Molybdenum digermanide is a metal, with no energy gap.

Mo3Pt is a metal, with no energy gap.

The energy gap of Mo0.8Rh0.2 is 0 eV, as it is metallic.

MgMo6S8 is a metal (Eg = 0 eV).